[lab-measured] As8Se92 (amorphous, infrared glass): refractive index = 2.48